Values from experiment

- LiCl (high-temperature range, from ln(sigma) vs 1/T, 673 to 823 K): activation energy of ionic conduction (measured) 1.4 eV
- HSbP2O8(H2O)4 (protonic conduction, ion-exchanged material, for H): activation energy of ionic conduction (measured) 0.2 eV
- Cu1.75Li0.25S (superionic, total ionic conduction, mixed Cu and Li cations, 628 K): activation energy of ionic conduction (measured) 0.33 eV
- La0.91Ca0.09F2.91 (ceramic, LaF3 type solid solution, for F, 432 to 719 K): activation energy of ionic conduction (measured) 0.46 eV